Values from experiment

Q: What reflectance has been measured for TlI (at 83000 nm, residual-ray band)?
A: 7.2 %.

Task: give the experimental result for Rh (at 800 nm).
Answer: reflectance 83 %

Task: give the experimental result for Ag3AuSe2 (at 480 nm, fischesserite, Rmin, average of two).
Answer: reflectance 29.1 %

Task: give the experimental result for Co (at 2000 nm, smooth surface, 298 K).
Answer: reflectance 72 %

Task: give the experimental result for Fe (at 10600 nm).
Answer: reflectance 93.4 %

Task: give the experimental result for Fe0.898S (at 470 nm, hexagonal pyrrhotite, 47.3 at. % metals, in the basal plane).
Answer: reflectance 30.9 %

Q: What reflectance has been measured for Cu3(CO3)2(OH)2 (at 625 nm, azurite, mean over grain orientations, in air, unpolarised)?
A: 7.7 %.

Task: give the experimental result for Fe (iron, approximate, visible light).
Answer: reflectance 65 %

Q: What reflectance has been measured for AuAgTe4 (P2/c, at 640 nm, sylvanite, R2, higher-reflectance polarisation, polished section)?
A: 62 %.

Q: What reflectance has been measured for InSb (at 826.6 nm, calculated from measured n and k)?
A: 40.6 %.

Q: What reflectance has been measured for TlAsS2 (P21/c, at 640 nm, lorandite, R1, minimum of anisotropic pair)?
A: 23.9 %.

Q: What reflectance has been measured for Cu5FeS4 (at 700 nm, bornite)?
A: 31 %.

Task: give the experimental result for Ag3Mn2Pb4Sb7As4S24 (P21/c, at 586.6 nm, oyonite, Rmax of bireflectant section).
Answer: reflectance 38 %

Task: give the experimental result for Te (at 1600 nm).
Answer: reflectance 57 %

Task: give the experimental result for Hf (at 2384 nm, in the basal plane).
Answer: reflectance 72.3 %

Task: give the experimental result for Sb (at 589 nm, derived from measured n and k).
Answer: reflectance 70 %

Q: What reflectance has been measured for Ag2HgS2 (P21/c, at 700 nm, imiterite, R1, lower of two polarised values)?
A: 27.5 %.

Task: give the experimental result for Bi3Te2S (P-3m1, at 420 nm, sulphotsumoite, R1, lower of two polarised values).
Answer: reflectance 51.8 %

Q: What reflectance has been measured for PbTe (at 650 nm, altaite)?
A: 63.2 %.

Task: give the experimental result for Pt2FeNi (at 580 nm, tetragonal).
Answer: reflectance 59.7 %

Q: What reflectance has been measured for Cu (at 10600 nm, mainly polished surfaces, 298 K)?
A: 99 %.

Task: give the experimental result for Cu3AsS4 (at 420 nm, enargite, maximum).
Answer: reflectance 29 %

Q: What reflectance has been measured for Ni (at 1030 nm)?
A: 72 %.

Q: What reflectance has been measured for Al (at 10000 nm, largest of several measurements, 300 K)?
A: 98.8 %.

Task: give the experimental result for Si (amorphous, at 694 nm, mainly polished surfaces, 298 K).
Answer: reflectance 44 %

Q: What reflectance has been measured for NiSb (P63/mmc, at 625 nm, breithauptite, natural mineral, polished section, unpolarised, mean over grains)?
A: 54.1 %.

Task: give the experimental result for In(OH)3 (at 589 nm, dzhalindite).
Answer: reflectance 8.2 %

Q: What reflectance has been measured for Bi4TeS2 (R-3m, at 580 nm, joséite, R1, lower of two polarisations, natural mineral)?
A: 56.3 %.

Task: give the experimental result for HFeO2 (goethite, orthorhombic, approximate, visible light).
Answer: reflectance 17 %

Q: What reflectance has been measured for Ta (at 8000 nm)?
A: 94 %.

Task: give the experimental result for PbTe (altaite, green light, in air).
Answer: reflectance 70.5 %

Q: What reflectance has been measured for Ti3O5 (at 589 nm, anosovite, maximum of anisotropic reflectance)?
A: 13.6 %.